Experiment gives GaP (largest measured, nearly pure, 300 K) a hole mobility of 100 cm²/(V s).